Task: give the experimental result for Cu4Mn3Bi4 (Fm-3m, powder, from lattice constant, 80 K).
Answer: density 9.34 g/cm³

Task: give the experimental result for AlPO4(H2O)2 (metavariscite).
Answer: density 2.51 g/cm³

Task: give the experimental result for Pb4Cu(SO4)(OH)8 (P21/c, elyite, calculated from unit cell).
Answer: density 6.321 g/cm³

Task: give the experimental result for FeTiO3 (R-3, ilmenite).
Answer: density 4.8 g/cm³

Q: What density has been measured for CaCO3 (P63/mmc, vaterite, calculated from X-ray cell)?
A: 2.65 g/cm³.

Q: What density has been measured for Al63.5Cu24.5Fe12 (icosahedral quasicrystal)?
A: 4.5 g/cm³.

Task: give the experimental result for NaF (Fm-3m, rock salt, measured specific gravity).
Answer: density 2.79 g/cm³

Q: What density has been measured for SiO2 (amorphous, film, LPCVD from TEOS + O2 at 700 C, contains OH)?
A: 2.2 g/cm³.

Q: What density has been measured for Mg (typical commercial-purity value)?
A: 1.7 g/cm³.

Task: give the experimental result for Bi (given as specific gravity).
Answer: density 9.8 g/cm³

Q: What density has been measured for Pr6Ge2.5S14 (hexagonal, Dy6Ge2.5S14 type)?
A: 4.74 g/cm³.

Q: What density has been measured for Pd3Pb (Pm-3m, synthetic)?
A: 13.32 g/cm³.

Task: give the experimental result for MnS (α, synthetic, 299 K).
Answer: density 4.053 g/cm³

Q: What density has been measured for Zn3N2 (cubic, 298 K)?
A: 6.22 g/cm³.

Q: What density has been measured for PbCN2?
A: 6.8 g/cm³.

Task: give the experimental result for Pb (commercial purity, typical value, 298 K).
Answer: density 11.34 g/cm³

Task: give the experimental result for TlSmTe2 (monoclinic).
Answer: density 7.05 g/cm³

Q: What density has been measured for Zn(ClO4)2(H2O)6 (P6/mmm)?
A: 2.26 g/cm³.

Q: What density has been measured for Pt0.8308Pd0.1692?
A: 19.9 g/cm³.

Task: give the experimental result for Fe8.88S10 (P21, pyrrhotite-5C, X-ray density, 100 K).
Answer: density 4.668 g/cm³

Task: give the experimental result for Na0.2Ca0.8Al1.8Si2.2O8 (bytownite).
Answer: density 2.74 g/cm³

Q: What density has been measured for Pt0.678Rh0.322 (composition converted from weight percent)?
A: 18.74 g/cm³.

Task: give the experimental result for Fe (298 K).
Answer: density 7.85 g/cm³

Task: give the experimental result for Al2SiO5 (sillimanite, printed as specific gravity).
Answer: density 3.23 g/cm³